Measured properties

formula, source, reflectance [%]
"Cr (at 600 nm, mainly polished surfaces, 298 K)", lab-measured, 55
"Cu0.38Ni0.62 (at 589.3 nm, composition converted from 60 vol% Ni)", lab-measured, 58.7
"Pt (at 1000 nm, mainly polished surfaces, 298 K)", lab-measured, 73
"CuS (P63/mmc, at 700 nm, covellite, maximum)", lab-measured, 24
"Rh (film, at 650 nm, freshly evaporated mirror coating)", lab-measured, 81.1
"CuFeS2 (chalcopyrite, visible light)", lab-measured, 41.5
"PbS (at 30000 nm, galena, natural crystal)", lab-measured, 23
Pd (at 5240 nm), lab-measured, 90.4